composition, source, Curie temperature [K]
"Mn3.5Dy0.5N (film, ferrimagnetic ordering, printed as Néel temperature; 80 nm film on MgO(001))", lab-measured, 255
La0.4Eu0.3Ba0.3MnO3 (polycrystal), lab-measured, 142
"La0.925Sr0.075Cu0.925Mn0.075SO (1111, approximate)", lab-measured, 200
UCu2P2, lab-measured, 216
Ba2FeReO6, lab-measured, 334
Er0.8Dy0.2 (transition to conical ferromagnetic structure), lab-measured, 36
Gd5Si4, lab-measured, 336
"Gd3Fe5O12 (Ia-3d, garnet, ferrimagnetic ordering, listed as Neel temperature)", lab-measured, 564
NpCl4, lab-measured, 6.7
Pb2CuF6, lab-measured, 5
CoSe0.25S1.75 (approximate), lab-measured, 40
"VUS3 (Pnma, CrUS3 type, weak ferromagnetic component)", lab-measured, 230